Laboratory data

formula, source, activation energy of diffusion [kJ/mol]
"Fe (bcc, interstitial solute, for C)", measured, 84.1